Task: give the experimental result for CoGa1.2Fe0.8O4 (Fd-3m, spinel, B site, mean, zero applied field, low temperature, for Fe).
Answer: hyperfine field 52 T

Task: give the experimental result for La0.38Eu0.29Ca0.33MnO3 (Pnma, polycrystal, orthorhombic Pbnm, transferred field at Eu site, for Eu, 18 K).
Answer: hyperfine field 3.5 T